{"formula": "CaWO4 (tetragonal, Hill average of single-crystal elastic constants, 295 K)", "source": "experimental", "Grüneisen parameter": 1.13}
{"formula": "CaF2 (Fm-3m, fluorite, 298 K)", "source": "experimental", "Grüneisen parameter": 1.833}
{"formula": "NaCl (at normal volume (V/V0 = 1))", "source": "experimental", "Grüneisen parameter": 1.55}
{"formula": "KBr (Fm-3m, rocksalt, low-temperature limit)", "source": "experimental", "Grüneisen parameter": 0.29}
{"formula": "KCl (Fm-3m, rocksalt, low-temperature limit)", "source": "experimental", "Grüneisen parameter": 0.35}
{"formula": "S (orthorhombic, 298 K)", "source": "experimental", "Grüneisen parameter": 1}
{"formula": "K (bcc, from expansion, compressibility and heat capacity, 298 K)", "source": "experimental", "Grüneisen parameter": 1.34}
{"formula": "Sn", "source": "experimental", "Grüneisen parameter": 2.03}